Experimental results

[measured] Er (elastic, 0 K): Debye temperature = 193 K
[measured] W (limit T to 0 K, calorimetric): Debye temperature = 383 K
[measured] Zn (extrapolated to 0 K, elastic, 0 K): Debye temperature = 327 K
[measured] Cu (low-temperature limit, calorimetric): Debye temperature = 344 K
[measured] Si136 (type-II clathrate, calorimetric): Debye temperature = 469 K
[measured] Mg1.8Fe0.2SiO4 (olivine, elastic, 1400 K): Debye temperature = 662 K
[measured] LiH (7Li isotope, low-temperature value, calorimetric): Debye temperature = 1190 K
[measured] LiBr (Fm-3m, NaCl structure, low-temperature limit, elastic, 0 K): Debye temperature = 274 K
[measured] SnTe (rock salt, 300 K): Debye temperature = 150 K
[measured] Fe: Debye temperature = 370 K
[measured] Al (calorimetric, 0 K): Debye temperature = 423 K
[measured] Cu (Fm-3m, fcc): Debye temperature = 339 K
[measured] Sn: Debye temperature = 205 K
[measured] Pb0.884Cd0.116Te (Fm-3m, powder, rock-salt, average of cation and anion sublattice values from atomic displacements, diffraction): Debye temperature = 137 K
[measured] Hg (solid, mean value fitted over the temperature range, calorimetric, 31 to 232 K): Debye temperature = 97 K
[measured] PuO2 (from Debye-Waller factor, using Pu mass only, diffraction): Debye temperature = 256 K